Experiment gives Ba3MgNb2O9 (ceramic, microwave, sintered with copper borate aid at 900 C) a static permittivity of 31. Experiments find that Ba5SrNb4TiO18 (ceramic, microwave) has a static permittivity of 47.9.